Measured properties

Q: What defect level below the conduction band has been measured for Si (for Pt)?
A: 0.3 eV.

Task: give the experimental result for SiC (P63mc, 6H, donor, optical ionisation energy, one of three inequivalent sites, for N).
Answer: defect level below the conduction band 0.137 eV

Task: give the experimental result for SiC (P63mc, 4H, double acceptor, (-/2-) charge transition, quasicubic site, 51Cr implanted, for Cr).
Answer: defect level below the conduction band 0.18 eV

Task: give the experimental result for InP (acceptor, Fe3+/Fe2+, for Fe).
Answer: defect level below the conduction band 0.56 eV

Q: What defect level below the conduction band has been measured for Si (for Cd)?
A: 0.2 eV.

Q: What defect level below the conduction band has been measured for Si (n-type, proton-irradiated, for P-vacancy pair)?
A: 0.43 eV.

Q: What defect level below the conduction band has been measured for Si (double acceptor, substitutional, for Cu)?
A: 0.16 eV.

Task: give the experimental result for Si (E center, at Si-SiO2 interface region of B-implanted MOS structure, for phosphorus-vacancy pair).
Answer: defect level below the conduction band 0.4 eV

Q: What defect level below the conduction band has been measured for Si (CH1BC configuration, for CH complex)?
A: 0.16 eV.

Task: give the experimental result for SiC (R3m, 21R, donor, heavily doped, nitrogen concentration about 3e18 cm-3, for N).
Answer: defect level below the conduction band 0.04 eV

Task: give the experimental result for C (diamond, deep level, for N).
Answer: defect level below the conduction band 1.7 eV

Q: What defect level below the conduction band has been measured for Ge (double acceptor, 2-/-, for VO (vacancy-oxygen))?
A: 0.21 eV.

Q: What defect level below the conduction band has been measured for Ge (substitutional, double acceptor -/2-, n-type, for Ni)?
A: 0.299 eV.

Q: What defect level below the conduction band has been measured for Si (for oxygen-vacancy complex (A-center))?
A: 0.17 eV.

Q: What defect level below the conduction band has been measured for Ge (third acceptor level, Au2-/Au3-, substitutional, for Au)?
A: 0.04 eV.

Task: give the experimental result for Si (acceptor level of interstitial boron, negative-U, for B interstitial).
Answer: defect level below the conduction band 0.45 eV